compound & method & unit cell \\
\hline
MgAl2(SO4)4(H2O)22 (pickeringite) & experiment & a = 6.184 Å, b = 24.27 Å, c = 21.23 Å \\